Laboratory data

- Al0.14Ga0.86As (film, n-type, OMVPE epitaxial layer, Hall, 77 K): electron mobility (lab-measured) 18000 cm²/(V s)
- Ce0.05Co4Sb12 (6e+19 carriers per cm³, filled skutterudite, n-type, Ce-filled, Hall, 298 K): electron mobility (lab-measured) 55 cm²/(V s)
- InSb (0.005 ohm cm, 300 K): electron mobility (lab-measured) 60000 cm²/(V s)
- GaN (P63mc, film, 2.3e+17 carriers per cm³, wurtzite, n-type, 3 um epilayer on c-axis sapphire, GaN buffer, Hall, 300 K): electron mobility (lab-measured) 379 cm²/(V s)
- Ga2O3 (amorphous, film, 7.5e+17 carriers per cm³, undoped, n-type, sample 2, Hall): electron mobility (lab-measured) 0.105 cm²/(V s)
- Hg3S2I2: electron mobility (lab-measured) 10 cm²/(V s)
- SiC (α, purest material, drift, 300 K): electron mobility (lab-measured) 400 cm²/(V s)
- SiC (F-43m, 3C, 300 K): electron mobility (lab-measured) 900 cm²/(V s)